composition	density (measured) [g/cm³]
TaS2 (hexagonal, 298 K)	6.86
Na0.5K0.5Cl (directly measured bulk density, includes Schottky defects)	2.0368
Pr (α, 293 K)	6.782
In2Te	6.47
Hf (P63/mmc, hcp (A3 type), 293 K)	13.3
Al6Si2O13 (mullite, theoretical density)	3.15
Al8C7Si (P63/mmc, hexagonal)	2.98
PaCl5 (monoclinic)	3.74
Pb0.5Fe3(SO4)2(OH)6 (plumbojarosite, trigonal, calculated from X-ray cell)	3.6
PuSi2 (β)	9.18
LiNiO2 (layered, theoretical (crystallographic) density)	4.8
FeS2 (pyrite, specific gravity)	5.1
AgBiSe2 (room-temperature phase, hexagonal, 298 K)	7.94
La6CoGe2S14 (hexagonal, from X-ray cell)	4.608
Na3AlF6 (α, cryolite)	2.95
KAlSi3O8 (microcline)	2.54